Task: give the experimental result for WO3.
Answer: formation enthalpy -196.3 kcal/mol

Task: give the experimental result for Tl2SiO3 (298 K).
Answer: formation enthalpy -265 kcal/mol

Task: give the experimental result for Be(OH)2 (β, 298 K).
Answer: formation enthalpy -216.1 kcal/mol

Q: What formation enthalpy has been measured for LaI3 (α, 298 K)?
A: -167.4 kcal/mol.

Task: give the experimental result for Cr3C2 (298 K).
Answer: formation enthalpy -21.008 kcal/mol

Task: give the experimental result for MnS (α, NaCl type, 298 K).
Answer: formation enthalpy -48.8 kcal/mol

Q: What formation enthalpy has been measured for ThB4 (P4/mbm, tetragonal, D1e type, 298 K)?
A: -52 kcal/mol.

Q: What formation enthalpy has been measured for SiO2 (298 K)?
A: -215.9 kcal/mol.

Q: What formation enthalpy has been measured for Na2SO4 (β, 298 K)?
A: -330.9 kcal/mol.

Task: give the experimental result for CaCO3 (R-3c, calcite, 298 K).
Answer: formation enthalpy -288.4 kcal/mol

Q: What formation enthalpy has been measured for Sr(CN)2(H2O)4 (298 K)?
A: -333.7 kcal/mol.

Q: What formation enthalpy has been measured for NaI (relative to gaseous iodine, 298 K)?
A: -76.7 kcal/mol.

Q: What formation enthalpy has been measured for MnI2(H2O)2 (298 K)?
A: -201.4 kcal/mol.

Q: What formation enthalpy has been measured for YCl3(H2O)6 (298 K)?
A: -681.63 kcal/mol.

Q: What formation enthalpy has been measured for Nb2N (298 K)?
A: -59.9 kcal/mol.

Task: give the experimental result for HfF4 (298 K).
Answer: formation enthalpy -461.4 kcal/mol

Q: What formation enthalpy has been measured for Fe7S8 (pyrrhotite, sulfur-rich, 298 K)?
A: -176 kcal/mol.

Task: give the experimental result for MoO2 (298 K).
Answer: formation enthalpy -141 kcal/mol

Q: What formation enthalpy has been measured for Sm(IO3)3 (298 K)?
A: -330 kcal/mol.

Q: What formation enthalpy has been measured for UO2(OH)2(H2O) (schoepite)?
A: -436.7 kcal/mol.

Q: What formation enthalpy has been measured for RbF (298 K)?
A: -133.2 kcal/mol.

Q: What formation enthalpy has been measured for Na2HPO3(H2O)5 (298 K)?
A: -684.2 kcal/mol.

Task: give the experimental result for PH4I (relative to white phosphorus).
Answer: formation enthalpy -15.8 kcal/mol

Task: give the experimental result for CNBr (298 K).
Answer: formation enthalpy 33.58 kcal/mol